{"formula": "InSb (F-43m, zincblende, referred to 0 K, elastic, 0 K)", "source": "experimental", "Debye temperature [K]": 208}
{"formula": "H2 (solid, para-hydrogen, fit at T near theta/2, calorimetric)", "source": "experimental", "Debye temperature [K]": 115}
{"formula": "Pb (moderate-temperature value)", "source": "experimental", "Debye temperature [K]": 88}
{"formula": "ErBa2Cu3O6.9 (ceramic, 123, elastic, 80 K)", "source": "experimental", "Debye temperature [K]": 375}
{"formula": "Co (from about half the Debye temperature up to it, calorimetric)", "source": "experimental", "Debye temperature [K]": 380}
{"formula": "NaCl (elastic)", "source": "experimental", "Debye temperature [K]": 305}
{"formula": "Sc3In (P63/mmc, DO19, elastic)", "source": "experimental", "Debye temperature [K]": 343}
{"formula": "Au (low temperature limit)", "source": "experimental", "Debye temperature [K]": 165}
{"formula": "Cr (calorimetric)", "source": "experimental", "Debye temperature [K]": 405}
{"formula": "Tb (α′, calorimetric, 0 K)", "source": "experimental", "Debye temperature [K]": 169.6}
{"formula": "Sn (β, calorimetric, 298 K)", "source": "experimental", "Debye temperature [K]": 170}
{"formula": "Mo (effective value at T near half the Debye temperature, calorimetric)", "source": "experimental", "Debye temperature [K]": 375}
{"formula": "CdTe (F-43m, zincblende)", "source": "experimental", "Debye temperature [K]": 142}
{"formula": "Zn (P63/mmc, hcp, calorimetric, 298 K)", "source": "experimental", "Debye temperature [K]": 237}
{"formula": "LuNi2B2C (calorimetric, 1 to 20 K)", "source": "experimental", "Debye temperature [K]": 350}
{"formula": "NaCl (Fm-3m, NaCl type, diffraction, 298 K)", "source": "experimental", "Debye temperature [K]": 278}